composition, source, work function [eV]
"Ge (Fd-3m, diamond)", lab-measured, 4.58
U (β), lab-measured, 3.52
W (atomically clean surface), lab-measured, 4.54
"Pr2O3 (effective work function, 1700 K)", lab-measured, 3.47
ZnSe, lab-measured, 4.84
Sn, lab-measured, 4.3
"Ir ((100) face, reconstructed (5x1) surface)", lab-measured, 6
"Cr (mean of literature values, surface cleanliness less certain)", lab-measured, 4.45
"Au (film, evaporated in ultra-high vacuum)", lab-measured, 5.1
"Pt ((111) face, fcc)", lab-measured, 5.93
Nd2S3 (1700 K), lab-measured, 3.93
Fe (β), lab-measured, 4.48
Cs (value at 0 K), lab-measured, 1.9
"Sn (film, deposited at 77 K, annealed at 260 K)", lab-measured, 4.31
"Ag (Fm-3m, (001) face, fcc)", lab-measured, 4.64
"Ta ((100) face, bcc)", lab-measured, 4.17
"Nb (Richardson plot, bulk metal)", lab-measured, 3.96
CeB6 (extrapolated to 0 K from linear high-temperature fit), lab-measured, 2.59
ThO2, lab-measured, 2.54
"LaB6 ((100) face, Richardson work function, 1300 to 1950 K)", lab-measured, 2.91
"Ge (film, approximate, lower of two photoelectric thresholds, linked to acceptor level, UHV-evaporated film)", lab-measured, 5
Cu ((111) face), lab-measured, 4.85
Ag, lab-measured, 4.2
WO3 (film), lab-measured, 6.7
"V2O3 (film, polycrystalline thin film)", lab-measured, 4.9
Tl, lab-measured, 3.68
Pd, lab-measured, 4.95
Ti (value at 0 K), lab-measured, 3.9
Cu, lab-measured, 4.7
"TiN (effective thermionic, coating on W, 2000 K)", lab-measured, 3.96
Nb (mean of several measurements), lab-measured, 3.96
"Ni ((111) face, from Richardson plot, 1250 to 1570 K)", lab-measured, 5.22